Experimental results

Ag (Drude fit to measured dielectric function) | experimental | plasma energy 9.2 eV